[measured] (PbMg0.3333Nb0.6667O3)0.71(PbTiO3)0.29 (poled, small signal): piezoelectric coefficient d15 = 164 pC/N
[measured] BaTiO3 (tetragonal perovskite, single-domain, 298 K): piezoelectric coefficient d15 = 407 pC/N
[measured] Pb(Ti0.48Zr0.52)O3 (ceramic, perovskite, tetragonal, poled): piezoelectric coefficient d15 = 494 pC/N
[measured] Ba2TiSi2O8 (fresnoite): piezoelectric coefficient d15 = 17.5 pC/N
[measured] BaTiO3 (ceramic, tetragonal perovskite, poled): piezoelectric coefficient d15 = 260 pC/N
[measured] ZnO (hexagonal (6mm)): piezoelectric coefficient d15 = -8.3 pC/N
[measured] BaTiO3: piezoelectric coefficient d15 = 242 pC/N
[measured] LiH3(SeO3)2 (298 K): piezoelectric coefficient d15 = -46.6 pC/N
[measured] Pb(Mg0.3333Nb0.6667)0.70Ti0.30O3 ([001]-poled, multidomain, effective 4mm symmetry, 298 K): piezoelectric coefficient d15 = 190 pC/N